Experimental results

## EuTe2
Measured results
magnetic order: antiferromagnetic

## NdRu2Si2 (I4/mmm, ThCr2Si2 type, low temperature; sine-modulated above 10 K)
Measured results
magnetic order: ferromagnetic

## Co
Measured results
magnetic order: ferromagnetic

## MnN (θ, rock-salt)
Measured results
magnetic order: antiferromagnetic